Measured properties

Al(NO3)3(H2O)9 (P21/c) was studied experimentally, and its melting point equals 73 °C. As measured, Hf is found to have a melting point of 2210 °C. As measured, Zr (commercial purity, approximate) is found to have a melting point of 1843 °C. Ge3SnSe6Te (incongruent) was studied experimentally, and its melting point equals 500 °C. PbF2 was studied experimentally, and its melting point equals 818 °C. Cu2FeSn3S8 was studied experimentally, and its melting point equals 831 °C. As measured, K1.46Sn3.09Bi7.45Se15 is found to have a melting point of 662 °C. As measured, AgCl is found to have a melting point of 455 °C. AlP (zincblende) was studied experimentally, and its melting point equals 2550 °C. As measured, CsAlBr4 is found to have a melting point of 357 °C. In (face-centred tetragonal) was studied experimentally, and its melting point equals 156 °C. As measured, Cr is found to have a melting point of 1915 °C. FeZn13 (incongruent (peritectic)) was studied experimentally, and its melting point equals 530 °C. As measured, ZnCl2 (R-3m, CdCl2 type) is found to have a melting point of 317 °C. Ag2FeSnTe4 (congruent) was studied experimentally, and its melting point equals 647 °C. As measured, Cr is found to have a melting point of 1930 °C. NiTi (Nitinol, Ti-55Ni) was studied experimentally, and its melting point equals 1310 °C. Sn (body-centred tetragonal) was studied experimentally, and its melting point equals 232 °C. Ti2O3 was studied experimentally, and its melting point equals 1880 °C. As measured, AlNi3 (incongruent) is found to have a melting point of 1396 °C. KCeF4 (incongruent) was studied experimentally, and its melting point equals 788 °C. TiN (Fm-3m, NaCl type, N2 liberated on melting) was studied experimentally, and its melting point equals 2930 °C. As measured, Cl2 (solid) is found to have a melting point of -102 °C. La4Si3O12 was studied experimentally, and its melting point equals 1975 °C. As measured, Al (99.4% purity) is found to have a melting point of 660 °C. As measured, FeVO4 is found to have a melting point of 860 °C. As measured, HI is found to have a melting point of -50.8 °C. As measured, CdGa2Se4 (congruent) is found to have a melting point of 980 °C. As measured, LiH is found to have a melting point of 680 °C. As measured, Na2HfCl6 is found to have a melting point of 680 °C. Cu (ccp) was studied experimentally, and its melting point equals 1083 °C. As measured, Cu2Cd3GeS6 (incongruent, peritectic) is found to have a melting point of 1056 °C.